Laboratory data

formula, source, thermal conductivity [W/(m K)]
"Ba8Al14Si31 (1e+21 carriers per cm³, 400 K)", lab-measured, 2.7
"Au (highest-purity specimen, 300 K)", lab-measured, 315
"BeO (ceramic, hot-pressed, 773 K)", lab-measured, 63
Cu (273 K), lab-measured, 389.1
"Y3Al5O12 (Ia-3d, garnet, doped with 1 at% Nd)", lab-measured, 11.1
"Se (along c, 300 K)", lab-measured, 4.5
Sn (293 K), lab-measured, 66.3
BaF2, lab-measured, 11.7
"Ti (polycrystal, 600 K)", lab-measured, 19
Ti3SiC2 (ceramic), lab-measured, 32.4
"Al2O3 (ceramic, substrate ceramic)", lab-measured, 20
"Cu0.706Zn0.294 (brass, nominal 70Cu-30Zn by weight, 473 K)", lab-measured, 143
Be (273 to 373 K), lab-measured, 159
"Ba8Ga16.4Sn25.0Ge4.6 (clathrate-VIII, 298 K)", lab-measured, 1
"Sc (from fitted correlation, 200 K)", lab-measured, 15.3
"Lu (P63/mmc, hcp, 298 K)", lab-measured, 16.4